Experimental results

composition, source, shear modulus [GPa]
"CaO (lime, isotropic average from single-crystal constants, 298 K)", measured, 81
Ni (paramagnetic-state modulus), measured, 82